Measured properties

composition & method & optical gap [eV] \\
\hline
SnO2 & experiment & 3.8 \\
WO3 (film, hexagonal, hydrothermal nanosheet film grown with 20% ethanol, UV-Vis Tauc plot) & experiment & 3.17 \\
CuIn0.2Ga0.8Se2 (film, polycrystalline, slightly Cu-poor, Cu/(In+Ga) 0.8-0.9) & experiment & 1.5 \\
AlN (P63mc, film, wurtzite, approximate, free A/C exciton absorption edge for E perpendicular to c, c-oriented film on Si, spectroscopic ellipsometry, in the basal plane) & experiment & 6.15 \\